Measured properties

Q: What ferroelectric Curie temperature has been measured for K0.95Li0.05Ta0.44Nb0.56O3 (cooling run, unpoled)?
A: 410 K.